When SiC (P63mc, ceramic, 6H, hot-pressed with small BeO addition, >99% dense, minor 4H and 15R, 273 to 673 K) is measured, the linear thermal expansion coefficient is 3.7 10⁻⁶/K. When Sm (R-3m, α, polycrystalline average, 297 K) is measured, the linear thermal expansion coefficient is 12.7 10⁻⁶/K. Researchers measured Mn3Zn0.5Ge0.5N (polycrystal, antiperovskite, 350 to 530 K) and found that its linear thermal expansion coefficient is 3.07 10⁻⁶/K. When SiO2 (amorphous, vitreous silica, 223 to 298 K) is measured, the linear thermal expansion coefficient is 0.6 10⁻⁶/K. When U (γ, 1175 to 1400 K) is measured, the linear thermal expansion coefficient is 20 10⁻⁶/K. When LiAlSiO4 (mean, 293 to 973 K) is measured, the linear thermal expansion coefficient is -6.4 10⁻⁶/K. Researchers measured Cu (commercial purity, electrolytic (ETP), 298 K) and found that its linear thermal expansion coefficient is 16.5 10⁻⁶/K. When LiNbO3 (approximate value, along c, 297 to 873 K) is measured, the linear thermal expansion coefficient is 2 10⁻⁶/K. Researchers measured Pb (100 K) and found that its linear thermal expansion coefficient is 25 10⁻⁶/K. When MgFeTaO5 (pseudobrookite, Cmcm setting, along c, 293 to 1293 K) is measured, the linear thermal expansion coefficient is 13.7 10⁻⁶/K. When BeO (α) is measured, the linear thermal expansion coefficient is 10 10⁻⁶/K. When CaSO4 (293 to 873 K) is measured, the linear thermal expansion coefficient is 16 10⁻⁶/K.